By experiment, one obtains for CeO0.9F0.1FeAs a superconducting temperature of 38.6 K. By experiment, one obtains for TaC (Fm-3m, rock-salt) a superconducting temperature of 11 K. Measurements on YBa2Cu3O7 (ceramic, zero resistance, oxygen content not stated (Oy)) yield a superconducting temperature of 92 K. By experiment, one obtains for Fe3Si5Y2 (tP40 (Fe3Sc2Si5 type)) a superconducting temperature of 2.4 K. Measurements on Nb60Ni40 (amorphous, liquid-quenched) yield a superconducting temperature of 1.5 K. Measurements on LaAl2 (Fd-3m, C15) yield a superconducting temperature of 3.24 K. Measurements on Ti0.48Ta0.52 yield a superconducting temperature of 7.86 K. By experiment, one obtains for TaN (ε, hexagonal) a superconducting temperature of 1.8 K. By experiment, one obtains for CaC6 (bulk graphite intercalation compound) a superconducting temperature of 11.5 K. Measurements on HgBa2CuO4.5 (nominal composition) yield a superconducting temperature of 94 K. Measurements on YBa2Cu3O7 (Cu1212) yield a superconducting temperature of 93 K. By experiment, one obtains for LuGe2 (Cmcm, ZrSi2 type) a superconducting temperature of 2.6 K. By experiment, one obtains for DyBa2Cu3O7 (nominal O7-δ) a superconducting temperature of 92.5 K. Measurements on YBa2Cu3O6.92 (optimally doped, approximate) yield a superconducting temperature of 92 K. By experiment, one obtains for C8RbHg a superconducting temperature of 1.4 K. Measurements on HgBa2Ca2Cu3O8 (fluorinated, ambient pressure) yield a superconducting temperature of 138 K. Measurements on La1.86Sr0.14CuO4 yield a superconducting temperature of 31 K. By experiment, one obtains for TlCaBa2Cu2O7 (tetragonal, nominal oxygen content, printed as Oy) a superconducting temperature of 90 K. By experiment, one obtains for V3Si (Pm-3n, A15, nonirradiated, rounded value) a superconducting temperature of 17 K. By experiment, one obtains for Ba0.55K0.45Fe2As2 (zero resistance; Sn-flux grown, up to 1% Sn incorporated) a superconducting temperature of 27 K. By experiment, one obtains for PtBiSe (pyrite type) a superconducting temperature of 1.45 K. Measurements on K3C60 yield a superconducting temperature of 19.2 K. By experiment, one obtains for UBe13 (Fm-3c, NaZn13 type) a superconducting temperature of 0.9 K. Measurements on Al (Fm-3m, fcc) yield a superconducting temperature of 1.1795 K.